Experimental results

Experiment gives UO2F2 (R-3m, UO2F2 type) a unit cell of a = 4.206 Å. Experiment gives Sb2(SO4)3 a unit cell of a = 13.12 Å, b = 4.75 Å, c = 17.55 Å. Experiments find that SiO2 (coesite, monoclinic setting with c unique, γ = 120°) has a unit cell of a = 7.17 Å, b = 7.17 Å, c = 12.38 Å. Experiment gives YMn2Si2 (I4/mmm, powder, ThCr2Si2 type) a unit cell of a = 3.923 Å, c = 10.446 Å. Experiment gives InLaS3 (orthorhombic) a unit cell of a = 11.8 Å. Experiments find that PbF2 (Fm-3m, powder, CaF2 type, 310 K) has a unit cell of a = 5.942 Å. Experiments find that Sn3Pb6Sb3FeS16 (potosiite, pseudo-tetragonal subcell, triclinic) has a unit cell of b = 5.938 Å. Experiment gives PuU (powder, zeta, pseudocubic cell, axial ratio unity, 298 K) a unit cell of a = 10.664 Å. Experiments find that La0.8Sr0.2FeO3 (powder, orthorhombic perovskite) has a unit cell of a = 5.551 Å, b = 7.865 Å, c = 5.544 Å. Experiment gives Sr((UO2)(CrO4)(OH))2(H2O)8 a unit cell of a = 8.923 Å, b = 9.965 Å, c = 11.602 Å. Experiment gives Zn2SiO4 (R-3, willemite, 298 K) a unit cell of a = 13.94 Å, c = 9.3 Å. Experiment gives NaCa2Mg5Si7BO22F2 (fluor-boron-edenite, monoclinic amphibole) a unit cell of a = 9.81 Å, b = 17.96 Å, c = 5.27 Å. Experiment gives Co (bcc) a unit cell of a = 2.82 Å. Experiment gives K2TiCl6 (cubic) a unit cell of a = 9.78 Å. Experiments find that Y2O2Bi (film, epitaxial on CaF2 (001)) has a unit cell of a = 3.88 Å, c = 13.129 Å. Experiment gives Zr185Sc28Y2O415 (t' (tetragonal), face-centred pseudo-cubic cell) a unit cell of a = 5.088 Å, c = 5.126 Å.